Laboratory data

| compound | linear thermal expansion coefficient [10⁻⁶/K], experimental |
|---|---|
| Al2O3 (R-3c, sapphire, in the basal plane, 293 to 773 K) | 7.7 |
| Sn (300 K) | 21.2 |
| Si3N4 (ceramic, 293 to 473 K) | 2.3 |
| Th (Fm-3m, α, fcc, 1223 K) | 14.9 |
| LiNbO3 (trigonal, along c) | 2 |
| GdVO4 (I41/amd, zircon, along a, 298 to 1273 K) | 3.6 |
| LiIO3 (in the basal plane, 100 K) | 14 |
| Ni2Si (298 K) | 16.5 |